The bandgap is 3.57 eV for Na6Si3S8O, 2.38 eV for K2Na2Sn3S8, 0 eV for Na2Cr3As3 and 3.9 eV for sodium indate (NaInO2).